- Ta (annealed, gas-free, 273 K): resistivity (experimental) 13.6 μΩ cm